Laboratory data

Researchers measured Sn2SbS2I3 (orthorhombic) and found that its unit cell is b = 14.059 Å, c = 16.465 Å. When (Pb2FeS3)0.58NbS2 (orthorhombic misfit layer, NbS2 sublattice) is measured, the unit cell is a = 3.328 Å.